Values from experiment

compound	static permittivity (experimental)
BaTiO3 (ceramic, piezoelectric transducer ceramic)	1200
Dy2MgTiO6 (ceramic, at 10 GHz)	23
Sr0.88Ca0.12(Li0.22Nb0.66Ti0.12)O3 (ceramic, cubic perovskite, at 9 GHz)	45.8
Ba4LaTiTa3O15 (ceramic, microwave frequency)	42.3
SiO2 (amorphous, quartz glass, 293 K)	3.75
PbZr0.53Ti0.47O3 (film, perovskite, sol-gel film 0.5 um thick, annealed at 700 C)	530
Ba4LaTiTa3O15 (ceramic, at microwave frequency)	42.3
ErFeO3 (orthoferrite, at 673 GHz, along b, 300 K)	23.3
As10Se6Te9 (amorphous)	18.7
SiO2 (quartz, at 1 kHz)	4.6
Al2O3 (amorphous, film, at 1 MHz, grown at 150 C, less dense than sapphire, 298 K)	7.1
Al2O3 (ceramic, 99.5% alumina, typical at microwave frequencies)	10